What is the forbidden gap of W5SiB2? It has none, as it is a metal. LuSi is a metal (Eg = 0 eV). For CsYSiS4, Eg = 3.8 eV. RuSiTa is a metal (Eg = 0 eV). FeSi is characterized by a forbidden gap of 0.06 eV. The forbidden gap of Co4Sc5Si10 is 0 eV, as it is metallic.